Bi2O3 (powder, undoped, diffuse reflectance spectroscopy) | lab-measured | optical gap 2.85 eV
CdO (film, direct, sprayed film, 30 mL solution volume, Tauc plot) | lab-measured | optical gap 2.12 eV
Si3N4 (amorphous, film, hydrogenated, optical absorption) | lab-measured | optical gap 5.2 eV
ZnO (P63mc, film, wurtzite, direct, spray pyrolysis on glass, 0.2 M precursor, Tauc plot, 298 K) | lab-measured | optical gap 3.18 eV
KBr (approximate one-photon absorption edge, at 20 to 80 K) | lab-measured | optical gap 7.3 eV
TiO2 (anatase, UV-Vis absorption) | lab-measured | optical gap 3.2 eV
InSb (from absorption threshold wavelength, 300 K) | lab-measured | optical gap 0.18 eV
Ga2S3 (α, 300 K) | lab-measured | optical gap 2.85 eV
TiO2 (film, undoped, spray pyrolysis, optical absorption) | lab-measured | optical gap 3.6 eV
Si (amorphous, film, evaporated film, Tauc-Lorentz fit to measured optical data) | lab-measured | optical gap 1.19 eV
SiC (amorphous, film, Tauc gap, as-sputtered, metallic impurities present, optical absorption, 298 K) | lab-measured | optical gap 1.6 eV
CdTe (film, doped with 100 ppm Cl, as-deposited by sputtering) | lab-measured | optical gap 1.53 eV
MnSe (cubic, reflectance, 298 K) | lab-measured | optical gap 2.0 eV
Si0.373Ge0.627 (amorphous, film, hydrogenated (a-SiGe:H), Tauc gap, Ge fraction from XPS, Tauc plot) | lab-measured | optical gap 1.51 eV
ZnS (amorphous, film, layer in ZnS/Ag2S bilayer, optical transmission) | lab-measured | optical gap 3.62 eV
SnTe | lab-measured | optical gap 0.26 eV
NiO (film, sputtered at 10.7% O2, annealed in oxygen at 500 C, optical transmission) | lab-measured | optical gap 3.86 eV
MoO3 (film, deposited at O2 partial pressure 6.7e-6 mbar) | lab-measured | optical gap 2.98 eV
ZnO (film, hexagonal, direct transition, pulsed laser deposited, not annealed (RT), Tauc plot) | lab-measured | optical gap 3.0 eV
C (Fd-3m, diamond) | lab-measured | optical gap 5.3 eV
SiC (P63mc, 6H, indirect exciton gap, free-exciton binding energy not added, photoluminescence, 2 to 4 K) | lab-measured | optical gap 3.02 eV
CdS (film, chemical bath film, annealed in N2-O2, UV-visible transmission) | lab-measured | optical gap 2.28 eV
MoO3 (film, CVD at 200 C, annealed at 400 C, mixed monoclinic and orthorhombic, Tauc plot) | lab-measured | optical gap 3.16 eV
GaAs (approximate value, 298 K) | lab-measured | optical gap 1.4 eV